Experimental results

NdFeO3 (Pnma, weak ferromagnetism from spin canting) | measured | magnetic order antiferromagnetic
HoRu2Al10 | measured | magnetic order antiferromagnetic
Y2Co14B0.5C0.5 | measured | magnetic order ferromagnetic
Fe2O3 (R-3c, hematite, spins parallel to c below -20 C) | measured | magnetic order antiferromagnetic
EuRh6B4 (hexagonal, itinerant electron) | measured | magnetic order ferromagnetic
YbMo6S8 | measured | magnetic order antiferromagnetic
Mn(Mn(CN)6) | measured | magnetic order ferrimagnetic
Gd0.21Fe0.711Co0.079 (film, 20 nm film between Ta layers) | measured | magnetic order ferrimagnetic